[lab-measured] Pt (99.999%, annealed, 300 K): thermal conductivity = 70 W/(m K)
[lab-measured] SiO2 (amorphous, fused quartz, 350 K): thermal conductivity = 1.45 W/(m K)
[lab-measured] Al (solid at the melting point): thermal conductivity = 211 W/(m K)
[lab-measured] La3S4 (1273 K): thermal conductivity = 2.1 W/(m K)
[lab-measured] Sm3S4 (I-43d, Th3P4 type): thermal conductivity = 3.58 W/(m K)
[lab-measured] ZrB2 (ceramic, hexagonal, 298 K): thermal conductivity = 56 W/(m K)
[lab-measured] NaAlSi3O8 (albite): thermal conductivity = 2.3 W/(m K)
[lab-measured] PbO (ceramic, not fully dense, bulk density 7.98 g/cm3, 311 K): thermal conductivity = 2.77 W/(m K)
[lab-measured] MgAl2O4 (spinel, 366 K): thermal conductivity = 10.7 W/(m K)
[lab-measured] GaN (undoped HVPE plate): thermal conductivity = 227 W/(m K)
[lab-measured] Cd (polycrystal, 293 K): thermal conductivity = 92.8 W/(m K)
[lab-measured] Ta: thermal conductivity = 57.55 W/(m K)
[lab-measured] CdSb (p-type, 3-5e15 cm-3, along [001], 150 K): thermal conductivity = 3 W/(m K)
[lab-measured] H2 (solid, parahydrogen with low orthohydrogen content, smoothed recommended values, 10 K): thermal conductivity = 1.58 W/(m K)
[lab-measured] Nb (2200 K): thermal conductivity = 69.8 W/(m K)
[lab-measured] Si3N4 (ceramic, hot-pressed, 773 K): thermal conductivity = 17 W/(m K)
[lab-measured] NaCl (300 K): thermal conductivity = 7.4 W/(m K)
[lab-measured] SiC (polycrystal, CVD material, 1366 K): thermal conductivity = 17.3 W/(m K)
[lab-measured] Al2O3 (artificial alumina, 99.98% pure, 298 K): thermal conductivity = 32.2 W/(m K)
[lab-measured] Mg2SiO4 (at theoretical density, 873 K): thermal conductivity = 2.98 W/(m K)
[lab-measured] Al (811 K): thermal conductivity = 230 W/(m K)
[lab-measured] Mo0.969Nb0.031 (3 wt% Nb, 293 K): thermal conductivity = 160 W/(m K)
[lab-measured] C (monolayer, graphene): thermal conductivity = 3000 W/(m K)
[lab-measured] HfN (1273 K): thermal conductivity = 20.6 W/(m K)
[lab-measured] Pt (very pure, 1273 K): thermal conductivity = 87.9 W/(m K)
[lab-measured] KMg3AlSi3O10(OH)2 (phlogopite, perpendicular to cleavage plane, average, along c): thermal conductivity = 0.48 W/(m K)
[lab-measured] CaAl2Si2O8 (anorthite, average over directions): thermal conductivity = 1.68 W/(m K)
[lab-measured] ZnS (zincblende, mineral, 273 K): thermal conductivity = 26.4 W/(m K)
[lab-measured] KBr (polycrystal, pressed at 8000 atm, 83 K): thermal conductivity = 9.2 W/(m K)
[lab-measured] Y2SiO5 (along b, 117 K): thermal conductivity = 10.5 W/(m K)
[lab-measured] Pb0.999In0.001Te (polycrystal, 5.1e+18 carriers per cm³, total, n-type, spark plasma sintered, 300 K): thermal conductivity = 2.2 W/(m K)
[lab-measured] Y3Al5O12 (Ia-3d, garnet, undoped, 298 K): thermal conductivity = 11 W/(m K)